Values from experiment

- LaZr0.5Mg0.5O3 (perovskite, cubic or pseudocubic cell): unit cell (experimental) a = 4.06 Å
- Ca2La2CuTi2O10 (I4/mmm, Ruddlesden-Popper type): unit cell (experimental) a = 3.88 Å, c = 27.73 Å
- SrS (cubic): unit cell (experimental) a = 6.02 Å
- NbBr4 (orthorhombic): unit cell (experimental) b = 12.22 Å
- Na6AmO6 (powder, Li6ReO6 type, hexagonal): unit cell (experimental) a = 5.76 Å, c = 16.1 Å
- AgErSe2 (Fm-3m, cubic, NaCl type, solid solution of this composition): unit cell (experimental) a = 5.74 Å
- CeSi: unit cell (experimental) a = 8.3 Å, b = 3.96 Å, c = 5.96 Å
- CdSeO3(H2O) (orthorhombic): unit cell (experimental) a = 13.18 Å, b = 5.89 Å, c = 5.06 Å